- CdCl2(H2O)2.5 (at 589 nm, monoclinic, 298 K): refractive index (experimental) 1.7
- Ca2SiO4 (at 589 nm, α, in the basal plane): refractive index (experimental) 1.7
- FeCO3 (at 589 nm, in the basal plane): refractive index (experimental) 1.9
- Mg2B2O5 (P21/c, at 589 nm, suanite, least principal value): refractive index (experimental) 1.6
- Ge (mean value over 2-12 um): refractive index (experimental) 4
- KBr (at 632.8 nm): refractive index (experimental) 1.6
- CuBr (F-43m, at 656 nm, zincblende): refractive index (experimental) 2.1
- Se (at 488 nm, along c): refractive index (experimental) 4.4
- Cu2(AsO4)(OH) (Pnnm, at 589 nm, olivenite, natural sample, middle principal value): refractive index (experimental) 1.8
- LiAlSi2O6 (at 589 nm, spodumene, greatest principal value): refractive index (experimental) 1.7
- BaAl2Si3O10(H2O)4 (at 589 nm, edingtonite, orthorhombic, natural mineral, Staré Ransko, minor Na, K, Mg, middle principal value): refractive index (experimental) 1.6
- As2S3 (amorphous, at 2000 nm): refractive index (experimental) 2.4
- NH4H2PO4 (at 529.1 nm, in the basal plane): refractive index (experimental) 1.5
- CaMg0.899Ti0.101Al0.202Si1.798O6 (at 589 nm, clinopyroxene, greatest principal value): refractive index (experimental) 1.7
- Sb2S3 (Pnma, at 760 nm, stibnite, least principal value): refractive index (experimental) 3.2
- Mg2Si: refractive index (experimental) 3.6
- Na4(OH)Si3Al3O12 (at 589 nm, OH-sodalite): refractive index (experimental) 1.5
- Na4Mg2(SO4)4(H2O)5 (at 589 nm, loeweite, single listed index): refractive index (experimental) 1.5
- NaCaB5O6(OH)6(H2O)5 (at 589 nm, ulexite, single value listed for anisotropic crystal): refractive index (experimental) 1.5
- Al5(PO4)3SO4(OH)4(H2O)4 (at 589 nm, kribergite, single value): refractive index (experimental) 1.5
- CaAl2Si6O16(H2O)4 (at 589 nm, yugawaralite, type material, optically positive, middle principal value): refractive index (experimental) 1.5
- K0.019Na0.463Ca0.518Al1.518Si2.482O8 (at 589 nm, plagioclase, heat-treated, after heat treatment, middle principal value): refractive index (experimental) 1.6
- Al2SiO4F2 (at 589.3 nm, topaz, least principal value): refractive index (experimental) 1.6
- Al2O3 (at 330000 nm, sapphire, in the basal plane): refractive index (experimental) 3.1